| composition | density [g/cm³], experimental |
|---|---|
| AlB2 | 3.16 |